Experimental results

composition, source, refractive index
"Na3PO4(H2O)8 (at 589 nm, middle principal value)", measured, 1.468
"BaSO4 (at 589 nm, barite, birefringent)", measured, 1.65
"TiO2 (I41/amd, at 589 nm, anatase, middle principal value)", measured, 2.561
"ScPO4(H2O)2 (P212121, at 589 nm, kolbeckite, middle principal value)", measured, 1.59
"Na2Mg(CO3)2 (at 589 nm, eitelite, in the basal plane)", measured, 1.605
"MgO (Fm-3m, at 589 nm, periclase, green coloured)", measured, 1.738
"CaF2 (Fm-3m, at 434 nm, fluorite)", measured, 1.44
In0.52Al0.48As (at 1550 nm), measured, 3.22